{"formula": "Cu2O (O 1s, for O)", "source": "experimental", "core-level binding energy [eV]": 530.4}
{"formula": "K (2p1/2, for K)", "source": "experimental", "core-level binding energy [eV]": 297}